| formula | bond length [Å], experimental |
|---|---|
| SiO2 (amorphous, Fourier transform first peak position, approximate, for Si-O) | 1.6 |